Measured properties

By experiment, one obtains for Al2O3 (amorphous, film, photoconductivity threshold) a band gap of 6.2 eV.
By experiment, one obtains for InP (zero-temperature gap Eg0) a band gap of 1.41 eV.
Measurements on CoAs3 (thermal gap, approximate) yield a band gap of 0.25 eV.
By experiment, one obtains for Ga0.5In0.5P (direct, ordered alloy) a band gap of 1.84 eV.
Measurements on Ba3Sn2Sb2Se8 (orthorhombic) yield a band gap of 0.51 eV.
By experiment, one obtains for Rb10Zn4Sn4S17 (cubic) a band gap of 3.21 eV.
Measurements on GaAs (direct, rather impure samples, excitons neglected, optical absorption) yield a band gap of 1.39 eV.
By experiment, one obtains for ZnSe (direct, unstrained, 0 K) a band gap of 2.82 eV.
Measurements on Y3Al5O12 (Ia-3d, garnet, 298 K) yield a band gap of 6.5 eV.
Measurements on AlAs (F-43m, sphalerite, indirect, minimum at X, 300 K) yield a band gap of 2.16 eV.
By experiment, one obtains for Se (hexagonal, approximate value, optical) a band gap of 1.75 eV.
Measurements on Cr2O3 (crystalline) yield a band gap of 3.3 eV.
By experiment, one obtains for CuInSe2 (I-42d, chalcopyrite, 77 K) a band gap of 1.04 eV.
Measurements on In0.8Ga0.2As (on InP, 270 K) yield a band gap of 0.49 eV.
Measurements on B (R-3m, beta-rhombohedral, thermal gap from intrinsic conduction, p-type zone-melted crystal, resistivity versus temperature) yield a band gap of 1.32 eV.
Measurements on NdVO4 (I41/amd, zircon, optical absorption) yield a band gap of 3.72 eV.
By experiment, one obtains for LiInTe2 (I-42d, tetragonal, direct) a band gap of 1.5 eV.
Measurements on ZnO (P63mc, zincite, direct, 300 K) yield a band gap of 3.4 eV.
By experiment, one obtains for ZnIn2Se4 (direct, absorption, 85 K) a band gap of 2.05 eV.
By experiment, one obtains for AlN (P63mc, wurtzite, 0 K) a band gap of 6.1 eV.
By experiment, one obtains for GaAs (40 K) a band gap of 1.51 eV.
Measurements on Fe2TiO5 (pseudobrookite, approximate value) yield a band gap of 2.3 eV.
Measurements on Zn0.97Mg0.03O (film, sputtered film) yield a band gap of 3.31 eV.
Measurements on K4(H2O)4GeTe4 (monoclinic) yield a band gap of 1.63 eV.